Experimental results

By experiment, one obtains for NaB15 (orthorhombic) a unit cell of a = 5.85 Å, b = 8.41 Å.